{"formula": "Ti0.5Al0.5N (film, arc ion plated coating, after annealing 300 °C, 298 K)", "source": "experimental", "nanoindentation hardness [kgf/mm²]": 2900}
{"formula": "FeSi2 (powder, gas-atomised single-phase powder, given as Hv)", "source": "experimental", "nanoindentation hardness [kgf/mm²]": 1100}
{"formula": "TiN (film, as-deposited arc ion plated coating, 298 K)", "source": "experimental", "nanoindentation hardness [kgf/mm²]": 2200}